Laboratory data

- NaI (Tl-doped, specific gravity): density (measured) 3.67 g/cm³